Ti (α, chemical diffusion, for Mo, 873 to 1073 K) | measured | activation energy of diffusion 28 kcal/mol
Cu2O (polycrystal, for Cu, 1073 to 1323 K) | measured | activation energy of diffusion 36 kcal/mol
Zn0.9965Ag0.0035 (for Ag, in the basal plane, 593 to 688 K) | measured | activation energy of diffusion 28 kcal/mol
Cr0.19Fe0.81 (polycrystal, for Cr, 1073 to 1673 K) | measured | activation energy of diffusion 52 kcal/mol
Cu (fcc, for Cu) | measured | activation energy of diffusion 50 kcal/mol
Cu (polycrystal, for Cu, 1133 to 1343 K) | measured | activation energy of diffusion 48 kcal/mol
Ni0.982Mo0.018 (for C, 773 to 1073 K) | measured | activation energy of diffusion 38 kcal/mol
Cd (for Ag, 453 to 573 K) | measured | activation energy of diffusion 25 kcal/mol
U (Im-3m, γ, for Au) | measured | activation energy of diffusion 34 kcal/mol
U (polycrystal, gamma, for Cu, 1060 to 1312 K) | measured | activation energy of diffusion 24 kcal/mol
Ti (Im-3m, β, for Sc, 1173 to 1523 K) | measured | activation energy of diffusion 33 kcal/mol
Ti (polycrystal, β, low-activation-energy term of two-exponential fit, for Fe, 1193 to 1923 K) | measured | activation energy of diffusion 30 kcal/mol
Nb0.1Ta0.9 (chemical interdiffusion, for Nb, 2273 to 2653 K) | measured | activation energy of diffusion 99 kcal/mol
Be (for Ag, in the basal plane, 923 to 1173 K) | measured | activation energy of diffusion 43 kcal/mol
Fe0.73Al0.27 (bcc, chemical interdiffusion, above ordering temperature, for Fe, Al) | measured | activation energy of diffusion 57 kcal/mol
Cu (infinite dilution, for Au) | measured | activation energy of diffusion 50 kcal/mol
KAl3Si3O10(OH)2 (muscovite, for Ar) | measured | activation energy of diffusion 85 kcal/mol
Ti0.73Mo0.27 (beta, for C) | measured | activation energy of diffusion 50 kcal/mol
Fe0.2Pd0.8 (polycrystal, for Fe, 1373 to 1523 K) | measured | activation energy of diffusion 64 kcal/mol
Ti (polycrystal, β, low-energy term of two-exponential fit, for Sn, 1223 to 1873 K) | measured | activation energy of diffusion 32 kcal/mol
Fe (α, for N, 1023 to 1146 K) | measured | activation energy of diffusion 19 kcal/mol
Ni0.514Co0.486 (for Co, 974 to 1092 K) | measured | activation energy of diffusion 62 kcal/mol
Al (interdiffusion, at 0 at.% Mg, for Mg, 523 to 713 K) | measured | activation energy of diffusion 31 kcal/mol
Ni0.507Al0.493 (Pm-3m, B2, for Co, 1423 to 1623 K) | measured | activation energy of diffusion 81 kcal/mol